Values from experiment

Researchers measured Rb0.5V2F6 (hexagonal tungsten bronze type) and found that its unit cell is a = 7.4 Å, c = 7.55 Å. Researchers measured YFe8Co2Si2 (I4/mmm, ThMn12 type) and found that its unit cell is a = 8.424 Å, c = 4.743 Å. When CaAl3(PO4)2(OH)5(H2O) (crandallite, triclinic dimorph) is measured, the unit cell is a = 7.01 Å, b = 9.819 Å, c = 9.697 Å. Researchers measured Tm2Ru3Ge5 (U2Co3Si5 type) and found that its unit cell is a = 9.725 Å, b = 12.39 Å, c = 5.676 Å.